Measured properties

compound & method & thermal conductivity [W/(m K)] \\
\hline
PbS (Fm-3m, rock salt, lattice part, 298 K) & experiment & 2.8 \\
Si3N4 (ceramic, with 1% MgO, 1273 K) & experiment & 14.5 \\